Reported measurements

compound, source, bond length [Å]
"TbN (Fm-3m, NaCl type (B1), for Tb-N)", measured, 2.5
"CsBr3 (longer bond of asymmetric Br3- anion, for Br-Br)", measured, 2.7
"K2NaFeF6 (Fm-3m, powder, elpasolite, for Fe-F)", measured, 1.9
"Au2Bi (Fd-3m, Cu2Mg type, for Au-Bi)", measured, 3.3